Reported measurements

- SiC (F-43m, polycrystal, 3C, CVD, commercial PureSiC grade, 298 K): Young's modulus (measured) 434 GPa
- SiO2 (amorphous, film, thermally grown oxide): Young's modulus (measured) 70 GPa
- NiTi (austenite, superelastic alloy, near-equiatomic): Young's modulus (measured) 75 GPa
- CdTe (polycrystal, hot-pressed Irtran, 77 K): Young's modulus (measured) 35.9 GPa
- Pt (fcc): Young's modulus (measured) 155.14 GPa
- Al2O3 (continuous filament, along its axis): Young's modulus (measured) 483 GPa
- Al2O3 (approximate): Young's modulus (measured) 350 GPa
- CoO (before the drop near the Néel temperature): Young's modulus (measured) 170 GPa
- Ni (polycrystal, magnetically saturated, quasi-isotropic, 593 K): Young's modulus (measured) 208 GPa
- Mo (bcc): Young's modulus (measured) 345 GPa
- SiO2 (amorphous, fused silica, fibre, zero strain): Young's modulus (measured) 71.9 GPa
- SrHfO3 (perovskite): Young's modulus (measured) 194 GPa
- Ag (approximate): Young's modulus (measured) 78 GPa
- Fe (polycrystal, electrolytic iron): Young's modulus (measured) 206 GPa
- Si (n-type, 11.7 ohm cm, along [100], 298 K): Young's modulus (measured) 130 GPa
- Ca (298 K): Young's modulus (measured) 19.61 GPa
- Ti (polycrystal, commercially pure, unalloyed grades, 589 K): Young's modulus (measured) 86.9 GPa
- BeO (ceramic, 99.5% pure, density 2.87 g/cm3): Young's modulus (measured) 345 GPa
- Pb (maximum over crystal directions, 298 K): Young's modulus (measured) 38.6 GPa
- Al2O3 (293 K): Young's modulus (measured) 374.63 GPa
- CsF (Fm-3m, polycrystal, NaCl structure, Voigt-Reuss-Hill average of single-crystal constants, 298 K): Young's modulus (measured) 25.41 GPa
- Si3N4 (ceramic, engineering ceramic, tensile, 298 K): Young's modulus (measured) 304 GPa
- Fe (α (bcc), along [100]): Young's modulus (measured) 135 GPa
- Al: Young's modulus (measured) 68.3 GPa